Experimental results

[experimental] Ta2O5 (film, as-deposited ALD film on (100) Si, photoconductivity threshold, 298 K): band gap = 4.4 eV
[experimental] GaAs (direct, high-purity undoped, optical absorption, 90 K): band gap = 1.51 eV
[experimental] Sr3Ge2O4Se3 (trigonal): band gap = 2.96 eV
[experimental] CdTe (F-43m, zincblende, direct, 300 K): band gap = 1.48 eV
[experimental] CuAl0.5Ga0.5Se2 (from A exciton series, wavelength-modulated reflectivity, 10 K): band gap = 2.21 eV
[experimental] Tl3AsS4 (Pnma): band gap = 1.8 eV
[experimental] CdS (direct, bulk): band gap = 2.4 eV
[experimental] CuInS2 (I-42d, film, chalcopyrite, Cu/In ratio 0.99): band gap = 1.53 eV
[experimental] VO2 (semiconducting phase, approximate, photoconductivity, 150 K): band gap = 0.5 eV
[experimental] Cd0.9Zn0.1Te (F-43m, zincblende): band gap = 1.6 eV
[experimental] Al2O3 (film, XPS energy loss): band gap = 6.95 eV
[experimental] CdTe (one of two phases listed, phase not identified, 298 K): band gap = 1.44 eV